Reported measurements

| compound | Vickers hardness [kgf/mm²], measured |
|---|---|
| Cr3C2 (orthorhombic, microhardness, 50 g load) | 1300 |